Reported measurements

Task: give the experimental result for LaNi5H6 (for H).
Answer: diffusion prefactor D0 0.0021 cm²/s

Task: give the experimental result for Ni0.9276Ti0.0724 (polycrystal, for Ni, 1202 to 1501 K).
Answer: diffusion prefactor D0 0.91 cm²/s

Q: What diffusion prefactor D0 has been measured for Co0.3Ni0.7 (intrinsic diffusion in concentration gradient, for Co, 1263 to 1423 K)?
A: 0.457 cm²/s.

Q: What diffusion prefactor D0 has been measured for Fe (polycrystal, α, for Sb, 1073 to 1173 K)?
A: 1110 cm²/s.

Task: give the experimental result for Fe0.8514Ni0.1486 (polycrystal, for Cr, 1298 to 1548 K).
Answer: diffusion prefactor D0 1.96 cm²/s

Task: give the experimental result for CdTe (for Te, 973 to 1173 K).
Answer: diffusion prefactor D0 0.000166 cm²/s

Task: give the experimental result for Ti (for W, 1173 to 1523 K).
Answer: diffusion prefactor D0 0.0036 cm²/s

Task: give the experimental result for Ag0.508Au0.492 (for Au, 1033 to 1243 K).
Answer: diffusion prefactor D0 0.12 cm²/s

Task: give the experimental result for Ag0.523Zn0.477 (β, for Ag).
Answer: diffusion prefactor D0 0.00455 cm²/s

Task: give the experimental result for Pb (fcc, for Pb).
Answer: diffusion prefactor D0 0.887 cm²/s

Q: What diffusion prefactor D0 has been measured for Cd (for Cd)?
A: 0.1 cm²/s.

Task: give the experimental result for Fe (α, for C).
Answer: diffusion prefactor D0 0.0062 cm²/s

Task: give the experimental result for Fe (for Ni, 1203 to 1323 K).
Answer: diffusion prefactor D0 0.77 cm²/s

Task: give the experimental result for Au (for Ag, 1004 to 1323 K).
Answer: diffusion prefactor D0 0.086 cm²/s

Q: What diffusion prefactor D0 has been measured for SiO2 (amorphous, with activation energy 2.14 eV, for Au)?
A: 1.52e-07 cm²/s.

Task: give the experimental result for Ti (polycrystal, β, lower-energy term of two listed, for Fe, 1173 to 1873 K).
Answer: diffusion prefactor D0 0.0078 cm²/s

Task: give the experimental result for Ti (about 0.1 wt% C, for C, 1223 to 1923 K).
Answer: diffusion prefactor D0 0.00318 cm²/s

Q: What diffusion prefactor D0 has been measured for SiC (α, pure, for Al, 1623 to 2073 K)?
A: 1.3e-08 cm²/s.

Q: What diffusion prefactor D0 has been measured for Fe32.8Co67.2 (polycrystal, bcc, ferromagnetic, for Co, 903 to 1153 K)?
A: 0.00604 cm²/s.

Q: What diffusion prefactor D0 has been measured for Cu (fcc, for Co)?
A: 1.93 cm²/s.

Q: What diffusion prefactor D0 has been measured for Th (Fm-3m, fcc, for Th)?
A: 1.2 cm²/s.

Q: What diffusion prefactor D0 has been measured for Ta (polycrystal, for Ta, 1523 to 2493 K)?
A: 0.124 cm²/s.

Task: give the experimental result for Ti (Im-3m, β, for Fe, 1173 to 1523 K).
Answer: diffusion prefactor D0 0.0078 cm²/s

Q: What diffusion prefactor D0 has been measured for Fe (α, for P, 1078 to 1153 K)?
A: 290 cm²/s.

Task: give the experimental result for SiC (from vapor phase, for B).
Answer: diffusion prefactor D0 3.2 cm²/s

Q: What diffusion prefactor D0 has been measured for Ag2S (powder, β, for Ag, 368 to 448 K)?
A: 0.0063 cm²/s.

Task: give the experimental result for Fe (γ, approximate value, for C).
Answer: diffusion prefactor D0 0.2 cm²/s

Task: give the experimental result for Co (polycrystal, single fit to ferromagnetic and paramagnetic regions, for Co, 1045 to 1570 K).
Answer: diffusion prefactor D0 0.51 cm²/s

Task: give the experimental result for CaF2 (Fm-3m, fluorite type, for Ca, 1073 to 1473 K).
Answer: diffusion prefactor D0 130 cm²/s

Q: What diffusion prefactor D0 has been measured for Au0.35Ni0.65 (for Au, 1123 to 1198 K)?
A: 0.51 cm²/s.

Task: give the experimental result for SiO2 (for O, 1123 to 1523 K).
Answer: diffusion prefactor D0 2e-09 cm²/s

Q: What diffusion prefactor D0 has been measured for Nb0.10Ti0.90 (polycrystal, for U, 1173 to 1673 K)?
A: 0.035 cm²/s.